Measured properties

| composition | breakdown field [kV/cm], experimental |
|---|---|
| Na0.325Bi0.325Sr0.35TiO3 (ceramic, undoped) | 74 |
| BN (film, 0.5 um film deposited on Cu at 900-1000 C, 448 K) | 590 |